Laboratory data

- MoS2 (powder, 2s, for S): core-level binding energy (lab-measured) 225.97 eV
- In0.406Sn0.043O0.551 (film, 3d5/2, for Sn, 298 K): core-level binding energy (lab-measured) 486.4 eV